Experimental results

When Sn (for Au, in the basal plane, 408 to 498 K) is measured, the activation energy of diffusion is 18 kcal/mol.
Researchers measured V (for V, 1153 to 1633 K) and found that its activation energy of diffusion is 74 kcal/mol.
Researchers measured Ni (chemical diffusion, 0-9 at.% Mo, for Mo, 1273 to 1573 K) and found that its activation energy of diffusion is 64 kcal/mol.
Researchers measured AlFe (polycrystal, for Al, 823 to 903 K) and found that its activation energy of diffusion is 25 kcal/mol.
When Au0.2Ni0.8 (polycrystal, for Au) is measured, the activation energy of diffusion is 60 kcal/mol.
When Sn (for Hg, along [001], 448 to 505 K) is measured, the activation energy of diffusion is 25 kcal/mol.
When ZnFe2O4 (for Zn, 1173 to 1623 K) is measured, the activation energy of diffusion is 86 kcal/mol.
Researchers measured MgAl2O4 (spinel, for Mg) and found that its activation energy of diffusion is 86 kcal/mol.
Researchers measured Nb (for Y, 1473 to 1873 K) and found that its activation energy of diffusion is 56 kcal/mol.
When Mo (self-diffusion in Mo-0.26% Zr alloy, for Mo) is measured, the activation energy of diffusion is 132 kcal/mol.
Researchers measured Fe0.3Ni0.7 (Fm-3m, gamma, chemical interdiffusion, for Ni, 1273 to 1563 K) and found that its activation energy of diffusion is 73 kcal/mol.
When Rb (for Rb) is measured, the activation energy of diffusion is 9.4 kcal/mol.
Researchers measured Au (Fm-3m, fcc, for Au) and found that its activation energy of diffusion is 42 kcal/mol.
When Fe (fcc, for C) is measured, the activation energy of diffusion is 35 kcal/mol.
Researchers measured Y (for Y, in the basal plane, 1173 to 1573 K) and found that its activation energy of diffusion is 67 kcal/mol.
When UO2 (O/U about 2.000, for O, 1053 to 1523 K) is measured, the activation energy of diffusion is 59 kcal/mol.
When Co (polycrystal, for Pt, 1354 to 1481 K) is measured, the activation energy of diffusion is 67 kcal/mol.
Researchers measured Ti (polycrystal, β, lower-energy term of two listed, for Co, 1173 to 1873 K) and found that its activation energy of diffusion is 31 kcal/mol.
When Fe0.7275Ni0.25Mo0.0225 (for Fe, 1273 to 1473 K) is measured, the activation energy of diffusion is 96 kcal/mol.
Researchers measured Ag (for Ni, 903 to 1203 K) and found that its activation energy of diffusion is 52 kcal/mol.
Researchers measured Ni (Fm-3m, fcc, slightly curved Arrhenius plot, for Ni) and found that its activation energy of diffusion is 68 kcal/mol.
Researchers measured Fe (0.1-1.0 wt% C, welded carbon steel couple, for C, 1023 to 1523 K) and found that its activation energy of diffusion is 32 kcal/mol.
When Nb0.8Ti0.2 (interdiffusion, from smoothed plot against composition, for Nb, 1273 to 1863 K) is measured, the activation energy of diffusion is 63 kcal/mol.
Researchers measured Mg (for Mg, along c, 740 to 908 K) and found that its activation energy of diffusion is 32 kcal/mol.